Values from experiment

Experiments find that CaCO3 (R-3c, calcite, measured on very cold calcite) has a surface energy of 0.23 J/m².